Q: What magnetic order has been measured for NaNdMnWO6 (P21)?
A: antiferromagnetic.

Q: What magnetic order has been measured for Ni3Pt (Pm-3m, Cu3Au type (L1_2), ordered, annealed, ordered)?
A: ferromagnetic.

Q: What magnetic order has been measured for RbMnF3 (perovskite)?
A: antiferromagnetic.

Task: give the experimental result for Mn3Pt (noncollinear, becomes collinear antiferromagnetic on heating).
Answer: magnetic order antiferromagnetic

Q: What magnetic order has been measured for EuSe (zero field)?
A: antiferromagnetic.

Task: give the experimental result for MnCoSi (Pnma, TiNiSi type, helical, propagation vector along c).
Answer: magnetic order antiferromagnetic

Q: What magnetic order has been measured for Fe2O3 (R-3c, α)?
A: antiferromagnetic.

Q: What magnetic order has been measured for Cd0.99Cr0.01Te (F-43m, film, zinc-blende, 2 K)?
A: ferromagnetic.

Q: What magnetic order has been measured for NpC?
A: ferromagnetic.

Task: give the experimental result for PtMnSb (F-43m, C1_b half-Heusler).
Answer: magnetic order ferromagnetic

Task: give the experimental result for K2Fe4Se5 (blocked antiferromagnetic order, iron vacancies ordered).
Answer: magnetic order antiferromagnetic

Q: What magnetic order has been measured for Mg0.2Co0.2Ni0.2Cu0.2Zn0.2O (Fm-3m, rock-salt)?
A: antiferromagnetic.

Task: give the experimental result for Dy0.95Y0.05.
Answer: magnetic order ferromagnetic

Task: give the experimental result for NiF2 (rutile).
Answer: magnetic order antiferromagnetic

Q: What magnetic order has been measured for PbFe12O19 (M-type hexagonal ferrite)?
A: ferrimagnetic.

Task: give the experimental result for Cr (bulk ground state).
Answer: magnetic order antiferromagnetic

Task: give the experimental result for Mn2O3.
Answer: magnetic order antiferromagnetic

Q: What magnetic order has been measured for BiMnO3 (C2/c, monoclinic C2/c)?
A: ferromagnetic.

Task: give the experimental result for MnO2 (P42/mnm, rutile, spiral spin configuration).
Answer: magnetic order antiferromagnetic

Q: What magnetic order has been measured for NpNi2 (polycrystal, Laves phase)?
A: ferromagnetic.

Q: What magnetic order has been measured for MnO (type-II structure)?
A: antiferromagnetic.

Task: give the experimental result for Fe2O3 (maghemite (γ, defect spinel)).
Answer: magnetic order ferrimagnetic

Task: give the experimental result for DyFeO3 (Pnma, orthorhombic perovskite, G-type).
Answer: magnetic order antiferromagnetic

Q: What magnetic order has been measured for La2CuO4 (K2NiF4 type, stoichiometric, insulating)?
A: antiferromagnetic.

Task: give the experimental result for Dy2O2SO4 (orthorhombic).
Answer: magnetic order antiferromagnetic

Q: What magnetic order has been measured for Fe2O3 (α (hematite), below about -9 C; weakly ferromagnetic above)?
A: antiferromagnetic.

Task: give the experimental result for MnO (rocksalt).
Answer: magnetic order antiferromagnetic

Q: What magnetic order has been measured for CoMn1.05V0.95Al (hysteresis seen at 300 K)?
A: ferromagnetic.

Task: give the experimental result for TmFeO3.
Answer: magnetic order antiferromagnetic

Task: give the experimental result for PrBa2Cu3O7 (Pr sublattice order, for Pr).
Answer: magnetic order antiferromagnetic

Q: What magnetic order has been measured for FeBO3 (canted, weak ferromagnetic moment in basal plane)?
A: antiferromagnetic.

Task: give the experimental result for Cr2O3 (α).
Answer: magnetic order antiferromagnetic